When GaSb (vacuum cleaved, with Au, 300 K) is measured, the Schottky barrier for electrons is 0.6 eV.

Researchers measured GaAs ((001) face, laterally homogeneous contact, image-force corrected, with Ti) and found that its Schottky barrier for electrons is 0.85 eV.

When SiC (6H, n-type, Si face, with Ag, 300 K) is measured, the Schottky barrier for electrons is 0.97 eV.

Researchers measured CdTe (low-resistivity n-type, with Ni) and found that its Schottky barrier for electrons is 0.53 eV.

When Si ((111) face, n-type, cleaved surface, with Ag) is measured, the Schottky barrier for electrons is 0.78 eV.

When GaAs ((110) face, n-type, air-exposed cleaved surface, after 370 C anneal, with Al, I-V) is measured, the Schottky barrier for electrons is 0.83 eV.

Researchers measured Si (8e+18 carriers per cm³, n-type, heavily doped, with Au, 77 K) and found that its Schottky barrier for electrons is 0.79 eV.

Researchers measured Al0.25Ga0.75N (strained layer on GaN with 2DEG, with Ir) and found that its Schottky barrier for electrons is 1.1 eV.